Ho7PtI12 (R-3, shortest of several Ho-I distances, for Ho-I, 293 K) by measurement -> bond length 3.0925 Å
Y2O3 (Y on C2 site, 2 of 6 bonds, for Y-O) by measurement -> bond length 2.261 Å
V (for V-V) by measurement -> bond length 2.627 Å
Ho (for Ho-Ho, 298 K) by measurement -> bond length 3.49 Å
LiFePO4 (Pnma, olivine type, T-O(2) bond of tetrahedron, for P-O) by measurement -> bond length 1.538 Å
LiNbO3 (shorter of two Nb-O distances, for Nb-O, 298 K) by measurement -> bond length 1.889 Å
CoAs2 (P21/c, arsenopyrite type, short metal-metal bond, for Co-Co, 298 K) by measurement -> bond length 2.78 Å
GeS (black phosphorus type, for Ge-S) by measurement -> bond length 2.441 Å
Cr2O3 (R-3c, corundum, mean M-O distance, six-coordinate metal, for Cr-O) by measurement -> bond length 1.99 Å
Ti4O7 (average over Ti(4)O6 octahedron, for Ti-O, 120 K) by measurement -> bond length 1.996 Å
CaFeSi2O6 (hedenbergite, mean over SiO4 tetrahedron, for Si-O) by measurement -> bond length 1.635 Å
KH2PO4 (I-42d, for K-O) by measurement -> bond length 2.827 Å
CsBr (Fm-3m, NaCl structure, for Cs-Br) by measurement -> bond length 3.62 Å
IrSb2 (P21/c, arsenopyrite type, shorter, bonding metal-metal distance, for Ir-Ir, 298 K) by measurement -> bond length 3.06 Å
SrAlSi4N7 (Pna21, shortest Sr-N distance, Sr2 site, for Sr-N) by measurement -> bond length 2.653 Å
K3B3O6 (R-3c, K-O(1), one bond, for K-O) by measurement -> bond length 2.849 Å
Co5Ge2.2Nd6 (P-6m2, for Co-Co) by measurement -> bond length 2.44 Å
NiSO4(H2O) (mean of six in MeO6 octahedron, for Ni-O) by measurement -> bond length 2.05 Å
(SeCl3)(AlCl4) (P-1, triclinic, mean, first AlCl4 unit, for Al-Cl) by measurement -> bond length 2.125 Å
(ClS)2N(MoCl5(NSCl)) (P21/c, Cl(2), trans to N in anion, for Mo-Cl) by measurement -> bond length 2.468 Å
NiAs2 (Pnnm, marcasite, two of the six metal-anion distances, for Ni-As) by measurement -> bond length 2.34 Å
Sc3As2 (Hf3P2 type, average over six Sc neighbours, for Sc-As) by measurement -> bond length 2.77 Å
Zn (P63/mmc, A3 (hcp), shorter of two near-neighbour distances, for Zn-Zn, 298 K) by measurement -> bond length 2.665 Å
PdTe (NiAs type, for Pd-Te) by measurement -> bond length 2.77 Å
Al2(CrO4)2(Cr2O7)(H2O)4 (α, average, non-bridging, for Cr-O) by measurement -> bond length 1.65 Å
LiAg2(NO2)3 (C2/c, shortest, to disordered nitrite, for Ag-O) by measurement -> bond length 2.379 Å
TlBr (Fm-3m, NaCl type (B1), for Tl-Br) by measurement -> bond length 3.297 Å
PCl5 (planar bonds in octahedral PCl6- anion, for P-Cl) by measurement -> bond length 2.04 Å
Sn (body-centered tetragonal, for Sn-Sn, 293 K) by measurement -> bond length 3.022 Å
Ba5Sb4 (Pnma, Gd5Si4 type, within Sb2 pairs, for Sb-Sb) by measurement -> bond length 2.89 Å
(NH4)2BeF4 (for Be-F) by measurement -> bond length 1.53 Å
Na2SiO3 (Cmc21, average to bridging oxygen, for Si-O) by measurement -> bond length 1.672 Å